Experimental results

composition	magnetic order (experimental)
La0.25Ca0.75MnO3 (distorted perovskite)	antiferromagnetic
GdFeO3 (perovskite)	antiferromagnetic